Researchers measured Na3Ca(SiO3)(PO4) (clinophosinaite) and found that its monoclinic angle β is 91.9 °. When LiBaFeF6 (LiBaCrF6 type) is measured, the monoclinic angle β is 90.9 °. When CePO4 (monazite, P21/n setting) is measured, the monoclinic angle β is 103.63 °. Researchers measured Sc7Cl10C2 and found that its monoclinic angle β is 99.81 °. Researchers measured Nb7P4 (monoclinic) and found that its monoclinic angle β is 104.74 °. When CuSmS2 (monoclinic, unique axis b) is measured, the monoclinic angle β is 98.31 °. When K2FeCl4(H2O)2 (douglasite) is measured, the monoclinic angle β is 104.76 °. When Y10.1B7C9.9 is measured, the monoclinic angle β is 98.15 °. When CoCl2(H2O)4 (P21/a setting) is measured, the monoclinic angle β is 110.79 °. Researchers measured (NH4)4Mn9B2(OH)2(HPO4)4(PO4)6 and found that its monoclinic angle β is 108.26 °. When RbHSO4 (non-polar phase above Curie point) is measured, the monoclinic angle β is 121 °. Researchers measured MnSO4(H2O) (szmikite) and found that its monoclinic angle β is 118.1 °. When Lu5Si4 (monoclinic) is measured, the monoclinic angle β is 92.1 °. Researchers measured KV(P2O7) and found that its monoclinic angle β is 106.58 °. When Cs4GeTe6 (monoclinic) is measured, the monoclinic angle β is 101.6 °. Researchers measured TaF5 (MoF5 type, monoclinic) and found that its monoclinic angle β is 96.1 °.